[measured] Al2Si4O10(OH)2 (at 589 nm, pyrophyllite, monoclinic): birefringence = 0.05